{"formula": "Cr3S4 (monoclinic, approximate)", "source": "experimental", "unit cell": "a = 5.97 Å, b = 3.43 Å, c = 11.36 Å"}
{"formula": "MgB2 (hexagonal)", "source": "experimental", "unit cell": "a = 3.086 Å, c = 3.521 Å"}
{"formula": "RbClO4 (HO5 type (cubic), 513 K)", "source": "experimental", "unit cell": "a = 7.68 Å"}
{"formula": "Te (trigonal)", "source": "experimental", "unit cell": "a = 4.46 Å, c = 5.95 Å"}
{"formula": "Mn1.3Mg0.34Zn0.22Fe0.12SiO4 (olivine)", "source": "experimental", "unit cell": "a = 4.833 Å, b = 10.567 Å, c = 6.173 Å"}
{"formula": "Bi2Sr2CuO6 (2201)", "source": "experimental", "unit cell": "a = 5.36 Å, b = 5.37 Å, c = 24.62 Å"}
{"formula": "TlTbS2 (R-3m, alpha-NaFeO2 type)", "source": "experimental", "unit cell": "a = 4.07 Å, c = 22.37 Å"}
{"formula": "Sr (Im-3m, γ (bcc), high-temperature phase)", "source": "experimental", "unit cell": "a = 4.85 Å"}
{"formula": "CuCl (nantokite)", "source": "experimental", "unit cell": "a = 5.416 Å"}
{"formula": "BaGd2S4 (CaFe2O4 type)", "source": "experimental", "unit cell": "a = 12.21 Å, b = 14.65 Å, c = 4.08 Å"}
{"formula": "HgBr(SCN) (monoclinic)", "source": "experimental", "unit cell": "a = 6.24 Å, b = 4.28 Å, c = 8.74 Å"}
{"formula": "Ni2MgSb (Fm-3m, Cu2MnAl type)", "source": "experimental", "unit cell": "a = 6.062 Å"}